composition & method & piezoelectric coefficient e26 [C/m²] \\
\hline
SiO2 (quartz, AT-cut plate, rotated axes) & experiment & 0.0965 \\